Reported measurements

| compound | transition pressure [kbar], experimental |
|---|---|
| KNO2 | 6.3 |
| SrMnO3 (SrMnO3-I, to SrMnO3-II, with heating) | 50 |
| SnO2 (tetragonal, to orthorhombic, 1273 to 1673 K) | 155 |
| TlI (Cmcm, orthorhombic, to CsCl structure, increasing pressure, 298 K) | 4.5 |
| CeP (Fm-3m, B1, from B1 with delocalized f electrons to B2) | 150 |
| NiF2 (rutile, to orthorhombic rutile-related; approximate, 298 K) | 18 |
| RbFeCl3 (9R, to 6H, 973 K) | 20 |
| NiSO4 (VI, to NiSO4 VII, read from phase diagram, 933 K) | 108 |
| CuI (h2, to high-pressure phase h3, 295 K) | 14.5 |
| KBr (Fm-3m, B1, to B2 structure, approximate) | 17 |
| Co2SiO4 (Pnma, olivine, to spinel, 1073 K) | 63 |
| CsMgF3 (9R, to 6H, 973 K) | 40 |
| Ba (higher-pressure Ba transition, reverse on decreasing pressure, 298 K) | 112 |
| SmS (Fm-3m, NaCl type, semiconducting, to collapsed metallic phase, same NaCl structure, on increasing pressure, 298 K) | 6.5 |
| AgGaS2 (I-42d, chalcopyrite) | 42 |
| AgCl (Fm-3m, NaCl type, to high-pressure phase, structure not stated; approximate) | 80 |
| ZnO (to NaCl (B1) structure) | 100 |
| Si (simple hexagonal, to hcp structure) | 400 |
| K2Hg(CN)4 (I, to phase II, trigonally distorted spinel (Rb2Hg(CN)4 type)) | 1.5 |
| Sm4Bi3 (I-43d, polycrystal, anti-Th3P4 type, isostructural first-order valence transition, approximate, 298 K) | 30 |
| GaP (F-43m, zincblende, to tetragonal GaP-II, I41/amd) | 215 |
| CdTe (to rocksalt structure, approximate) | 30 |
| Ce (Fm-3m, γ (fcc), to α phase (fcc), 298 K) | 7.6 |
| PbSe (second transition, from intermediate high-pressure phase) | 160 |